- ZnO (film, Al-doped, RF sputtered from ceramic target, lowest substrate temperature (100 C), Tauc plot): optical gap (experimental) 3.25 eV
- LaMnO3 (powder, orthorhombic, sol-gel powder with La2O3 impurity, UV-Vis spectroscopy): optical gap (experimental) 1.76 eV
- Ta2O5 (approximate): optical gap (experimental) 4.0 eV
- ZnO (P63mc, film, wurtzite, Al-doped, 0.1 at.% Al, optical transmission): optical gap (experimental) 3.46 eV